Laboratory data

## Si (optical dielectric constant, empirical)
Lab-measured results
electronic permittivity: 11.7